The accepted value for the band gap of TiOCl is about 1.8 eV.

The accepted value for the band gap of Cs3Sb2Cl9 is about 3.0 eV.